Experiments find that Sn (white) has a heat of fusion of 7.148 kJ/mol.
Experiment gives BeO (tetragonal) a heat of fusion of 80.75 kJ/mol.
Experiment gives InCl (β) a heat of fusion of 9.205 kJ/mol.
Experiment gives SbCl5 (hexagonal) a heat of fusion of 10.04 kJ/mol.
Experiments find that Rb has a heat of fusion of 2.197 kJ/mol.
Experiments find that ZnP2 has a heat of fusion of 92.9 kJ/mol.
Experiments find that Al (Fm-3m, α-Al, fcc) has a heat of fusion of 10.711 kJ/mol.
Experiment gives H2Se a heat of fusion of 2.5 kJ/mol.
Experiment gives Ga (A11) a heat of fusion of 5.6 kJ/mol.
Experiments find that KBF4 has a heat of fusion of 17.66 kJ/mol.
Experiments find that AuCd has a heat of fusion of 17.9 kJ/mol.
Experiments find that HgCl2 has a heat of fusion of 17.36 kJ/mol.
Experiments find that MnCl2 has a heat of fusion of 37.7 kJ/mol.
Experiments find that CaF2 has a heat of fusion of 30.33 kJ/mol.
Experiments find that CaSO4 (β) has a heat of fusion of 28 kJ/mol.
Experiments find that Ca (Im-3m, β, bcc) has a heat of fusion of 8.4 kJ/mol.
Experiment gives K2Cr2O7 (β) a heat of fusion of 36.7 kJ/mol.
Experiment gives GaI3 a heat of fusion of 16.3 kJ/mol.
Experiment gives Th a heat of fusion of 13.93 kJ/mol.
Experiment gives Ca2P2O7 a heat of fusion of 100.83 kJ/mol.
Experiments find that Am (γ) has a heat of fusion of 14.393 kJ/mol.
Experiments find that HgI2 has a heat of fusion of 18.83 kJ/mol.
Experiment gives Hg (solid) a heat of fusion of 2.37 kJ/mol.
Experiment gives KCN a heat of fusion of 15 kJ/mol.
Experiment gives Na2SO4(H2O)10 a heat of fusion of 81.17 kJ/mol.
Experiment gives UO2 a heat of fusion of 70 kJ/mol.
Experiment gives SiO2 (cristobalite) a heat of fusion of 9.581 kJ/mol.
Experiments find that ICl (monoclinic) has a heat of fusion of 11.13 kJ/mol.
Experiments find that Sn has a heat of fusion of 7.16 kJ/mol.
Experiments find that Ce has a heat of fusion of 5.021 kJ/mol.
Experiments find that P has a heat of fusion of 0.6 kJ/mol.
Experiment gives Fe (bcc) a heat of fusion of 13.8 kJ/mol.